Measured properties

Experiment gives KEu(SO4)2 (α, incongruent) a melting point of 860 °C.

Experiments find that AlB12 has a melting point of 2150 °C.

Experiments find that CaGa2S4 (orthorhombic, approximate) has a melting point of 1150 °C.

Experiment gives Li3BN2H8 a melting point of 190 °C.